By experiment, one obtains for Ga2Se3 a unit cell of a = 6.661 Å, b = 11.652 Å, c = 6.649 Å.
By experiment, one obtains for ErVB4 (YCrB4 type, 298 K) a unit cell of c = 3.448 Å.
By experiment, one obtains for Ti (P63/mmc, hcp) a unit cell of a = 2.97 Å, c = 4.72 Å.
Measurements on Mn3Ga (I4/mmm, powder, Al3Ti type, 300 K) yield a unit cell of a = 3.909 Å, c = 7.098 Å.
By experiment, one obtains for Pb2GeS4 (α, monoclinic) a unit cell of c = 10.876 Å.
By experiment, one obtains for Gd3Sc2Al3O12 a unit cell of a = 12.42 Å.
By experiment, one obtains for CaSn(BO3)2 (R-3, powder, nordenskiöldine, dolomite type) a unit cell of a = 4.862 Å, c = 15.95 Å.
Measurements on IrTe2 (P-3m1, shuangfengite) yield a unit cell of a = 3.933 Å, c = 5.39 Å.
Measurements on PbSO4 (anglesite, orthorhombic) yield a unit cell of b = 8.472 Å.
Measurements on Ni13P3Sn8 (powder, T4, triclinic Ni13P3Sn8 type) yield a unit cell of b = 21.318 Å.
By experiment, one obtains for K2Pt2(NO2)4(OH)2(H2O)1.5 a unit cell of a = 11.879 Å, b = 13.094 Å, c = 32.06 Å.
By experiment, one obtains for CsCoF3 (P63/mmc, 6L hexagonal perovskite, metastable high-pressure form) a unit cell of a = 6.09 Å, c = 14.67 Å.
By experiment, one obtains for NdFeO3 (293 K) a unit cell of a = 5.452 Å, b = 5.591 Å, c = 7.767 Å.
By experiment, one obtains for NaAlSi3O8 (albite, synthetic, grown at 925 C) a unit cell of a = 8.16 Å, b = 12.87 Å, c = 7.106 Å.
Measurements on Cs0.25Mo0.97O3 yield a unit cell of a = 19.063 Å, b = 5.583 Å, c = 12.115 Å.
By experiment, one obtains for Nd2S3 (α) a unit cell of a = 7.42 Å, b = 4.05 Å, c = 15.57 Å.
By experiment, one obtains for CrP (orthorhombic) a unit cell of a = 5.36 Å, b = 3.11 Å, c = 6.02 Å.
By experiment, one obtains for Li2O (Fm-3m, room temperature or extrapolated to static limit) a unit cell of a = 4.57 Å.
By experiment, one obtains for NaNbO3 (perovskite, slightly distorted cubic, pseudocubic cell, 298 K) a unit cell of a = 3.9 Å.
Measurements on La2CaBa2Cu5O11.75 (P4/mmm, ceramic, tetragonal La-123 type, 298 K) yield a unit cell of a = 3.869 Å, c = 11.641 Å.
Measurements on Zr3Cu2Al (Fd-3m, eta (unfilled Ti2Ni type)) yield a unit cell of a = 11.98 Å.
By experiment, one obtains for CeAl2 a unit cell of a = 8.06 Å.
By experiment, one obtains for ZnNd6Ge2S14 (hexagonal) a unit cell of a = 9.996 Å, c = 5.697 Å.
By experiment, one obtains for Ga0.5In0.5(CN)3 (powder) a unit cell of a = 5.464 Å.
By experiment, one obtains for FeNi2S4 (Fd-3m, powder, violarite, inverse spinel, 298 K) a unit cell of a = 9.442 Å.
Measurements on TiO2 (I41/amd, film, anatase, undoped, sprayed on glass) yield a unit cell of a = 3.791 Å, c = 9.526 Å.
Measurements on VO2 (M, monoclinic) yield a unit cell of a = 5.75 Å, c = 5.38 Å.
By experiment, one obtains for Zn3(PO4)2(H2O)4 (parahopeite) a unit cell of a = 5.757 Å, b = 7.534 Å.
Measurements on NaCo(H2O)2(BP2O8)(H2O) (hexagonal) yield a unit cell of c = 15.847 Å.
By experiment, one obtains for LiNa2AlP2 (orthorhombic) a unit cell of a = 11.566 Å, b = 13.592 Å, c = 5.801 Å.
Measurements on Al0.35Ga0.65N (film, strained epilayer, 57% relaxed, Si-doped, MBE) yield a unit cell of a = 3.141 Å, c = 5.128 Å.
Measurements on Rb2WO3Cl4 (powder, cubic) yield a unit cell of a = 9.81 Å.